{"formula": "NaMnF4(H2O)2", "source": "experimental", "unit cell": "a = 8.166 Å, b = 6.771 Å, c = 4.968 Å"}
{"formula": "Mn3Zn0.96N (Pm-3m, polycrystal, antiperovskite, paramagnetic cubic phase, 210 K)", "source": "experimental", "unit cell": "a = 3.893 Å"}
{"formula": "TiS0.5Te1.5", "source": "experimental", "unit cell": "a = 3.674 Å, c = 6.387 Å"}
{"formula": "Pt (Fm-3m, fcc, 298 K)", "source": "experimental", "unit cell": "a = 3.924 Å"}
{"formula": "Pb6Sb6S14(S3) (moeloite, orthorhombic)", "source": "experimental", "unit cell": "a = 15.328 Å, b = 4.04 Å, c = 23.054 Å"}
{"formula": "NdTa7O19 (P-6c2)", "source": "experimental", "unit cell": "a = 6.223 Å, c = 19.939 Å"}
{"formula": "Ca (Im-3m, bcc (A2), high-temperature phase, above 720 K)", "source": "experimental", "unit cell": "a = 4.48 Å"}
{"formula": "Cd3Sb2 (monoclinic, metastable phase)", "source": "experimental", "unit cell": "a = 7.2 Å, b = 13.51 Å, c = 6.16 Å"}
{"formula": "MnOOH (manganite)", "source": "experimental", "unit cell": "a = 8.88 Å, b = 5.25 Å, c = 5.71 Å"}
{"formula": "FeAl (Pm-3m, CsCl type)", "source": "experimental", "unit cell": "a = 2.909 Å"}
{"formula": "KH2PO4 (monoclinic (phase II), 468 K)", "source": "experimental", "unit cell": "a = 7.47 Å, b = 14.49 Å, c = 7.43 Å"}
{"formula": "FeS2 (marcasite)", "source": "experimental", "unit cell": "a = 3.39 Å, b = 4.45 Å, c = 5.42 Å"}
{"formula": "Sm0.72Y0.28S (expanded on cooling, black phase, 104 K)", "source": "experimental", "unit cell": "a = 5.765 Å"}
{"formula": "CeCu2Si2", "source": "experimental", "unit cell": "a = 4.1 Å, c = 9.94 Å"}
{"formula": "Ni6MnO8 (Fm-3m, powder, cubic)", "source": "experimental", "unit cell": "a = 8.306 Å"}
{"formula": "Al2O3 (ι, orthorhombic)", "source": "experimental", "unit cell": "b = 7.78 Å"}
{"formula": "Fe (Fm-3m, fcc, 1223 K)", "source": "experimental", "unit cell": "a = 3.656 Å"}
{"formula": "EuO (fcc, 298 K)", "source": "experimental", "unit cell": "a = 5.143 Å"}
{"formula": "PtU (powder, CrB type)", "source": "experimental", "unit cell": "a = 3.703 Å, b = 10.792 Å, c = 4.391 Å"}
{"formula": "Fe0.5Os0.5Si2 (film, β, nanocrystalline sputtered film on Si, annealed)", "source": "experimental", "unit cell": "a = 10.14 Å"}
{"formula": "BiSr0.88Ca0.91Cu1.4O4.2 (ceramic, Bi-2223, triple CuO2 layer, phase in multiphase sintered specimen, EPMA composition)", "source": "experimental", "unit cell": "c = 37 Å"}
{"formula": "VN (Fm-3m, rock salt)", "source": "experimental", "unit cell": "a = 4.113 Å"}
{"formula": "MnBr2 (P-3m1, CdI2 type)", "source": "experimental", "unit cell": "c = 6.272 Å"}
{"formula": "HoHg2 (P-3m1, CeCd2 type)", "source": "experimental", "unit cell": "a = 4.798 Å, c = 3.47 Å"}